Measured properties

Task: give the experimental result for Ni (99.99%, annealed, 100 K).
Answer: thermal conductivity 150 W/(m K)